Measurements on Au yield a shear modulus of 28.4 GPa.

By experiment, one obtains for Ti (298 K) a shear modulus of 41.5 GPa.

Measurements on Be (P63/mmc, hcp) yield a shear modulus of 136 GPa.

By experiment, one obtains for Be2B (ceramic, contains BeO and BeB2 impurities, some porosity) a shear modulus of 130 GPa.